Reported measurements

Experiments find that Zr0.91Y0.18O2.09 (low-temperature limit, yttria-stabilised zirconia) has a bulk modulus of 192 GPa.

Experiments find that Fe (P63/mmc, hcp, high-pressure phase, extrapolated to zero pressure, 300 K) has a bulk modulus of 169.7 GPa.

Experiments find that Au (isothermal, equation-of-state fit, 300 K) has a bulk modulus of 167 GPa.

Experiments find that GaP has a bulk modulus of 89.3 GPa.

Experiment gives Fe2SiO4 (Fd-3m, spinel) a bulk modulus of 197 GPa.

Experiments find that Cu (fcc, 298 K) has a bulk modulus of 135.3 GPa.

Experiments find that Fe (approximate) has a bulk modulus of 160 GPa.

Experiments find that C (diamond) has a bulk modulus of 443 GPa.